Experimental results

When FeOOH (goethite, well-crystallized, 4.2 K) is measured, the magnetic order is antiferromagnetic.
Researchers measured La0.7Sr0.2K0.1MnO3 (rhombohedral) and found that its magnetic order is ferromagnetic.
When La0.5Ba0.5CoO3 (perovskite) is measured, the magnetic order is ferromagnetic.
When NpN is measured, the magnetic order is ferromagnetic.
Researchers measured Mn1.56Zn0.96Sn0.48O4 (I41/amd, hausmannite type) and found that its magnetic order is ferrimagnetic.
When FeCl2(H2O)2 (C2/m) is measured, the magnetic order is antiferromagnetic.
Researchers measured La2CuO3.97 (oxygen-deficient, orthorhombic) and found that its magnetic order is antiferromagnetic.
Researchers measured NaFe3(SO4)2(OH)6 (R-3m, jarosite, planar q=0 120° structure, k=(0,0,3/2), low temperature) and found that its magnetic order is antiferromagnetic.
When PuC (NaCl type, type I) is measured, the magnetic order is antiferromagnetic.
Researchers measured Lu2NiMnO6 and found that its magnetic order is ferromagnetic.
When Mn (alpha) is measured, the magnetic order is antiferromagnetic.
Researchers measured TmTiO3 (powder, colinear, R and Ti moments antiparallel along [001]) and found that its magnetic order is ferrimagnetic.